- SiO2 (quartz (amethyst)): density (lab-measured) 2.65 g/cm³
- LiFePO4 (Pnma, olivine, theoretical (fully dense) value): density (lab-measured) 3.6 g/cm³
- KGaSnSe4 (γ, cubic): density (lab-measured) 4.347 g/cm³
- ZnSe (stilleite, cubic, 298 K): density (lab-measured) 5.263 g/cm³
- Mg6Fe2(CO3)(OH)16(H2O)4 (pyroaurite, from X-ray cell): density (lab-measured) 2.1 g/cm³
- HgS (β, 298 K): density (lab-measured) 7.7 g/cm³
- Se (hexagonal, P3121 or P3221, 299 K): density (lab-measured) 4.8088 g/cm³
- Pt0.442Rh0.558 (293 K): density (lab-measured) 16.8 g/cm³
- Mg3Si2O5(OH)4 (clinochrysotile): density (lab-measured) 2.53 g/cm³
- Ir (native iridium): density (lab-measured) 22.65 g/cm³
- Ti (commercially pure, 298 K): density (lab-measured) 4.5 g/cm³
- K2PtCl6 (Fm-3m): density (lab-measured) 3.499 g/cm³
- Cu5(SiO3)4(OH)2 (Pbca, shattuckite, calculated from X-ray cell): density (lab-measured) 4.138 g/cm³
- SiO2 (high quartz (hexagonal, called α in source), high-temperature form): density (lab-measured) 2.533 g/cm³
- BiOCl (P4/nmm, E0_1 type): density (lab-measured) 7.72 g/cm³
- CsInSnSe4 (cubic): density (lab-measured) 4.755 g/cm³
- TiAl2: density (lab-measured) 3.512 g/cm³
- Al(OH)3 (P21/c, gibbsite, relative density of mineral): density (lab-measured) 2.4 g/cm³
- Ge0.5Na0.5Sb0.5Te1.5 (cubic, calculated from lattice parameters; quenched, metastable): density (lab-measured) 5.64 g/cm³
- HgS (cinnabar): density (lab-measured) 8.176 g/cm³
- TaIr3 (approximate): density (lab-measured) 20.6 g/cm³
- Na12Mg7(SO4)13(H2O)15 (R-3, löweite, measured specific gravity): density (lab-measured) 2.36 g/cm³
- MgSb2O6 (P42/mnm, byströmite, calculated from X-ray cell): density (lab-measured) 5.99 g/cm³
- NiAs2 (Pnnm, marcasite, 298 K): density (lab-measured) 7.088 g/cm³